## Al (mean, from total elongation 0-100 °C, 273 to 373 K)
Measured results
linear thermal expansion coefficient: 24 10⁻⁶/K